Values from experiment

Task: give the experimental result for Cr0.32Zr0.16N0.52 (film, sputtered film).
Answer: Young's modulus 269.3 GPa

Q: What Young's modulus has been measured for KBr?
A: 32.26 GPa.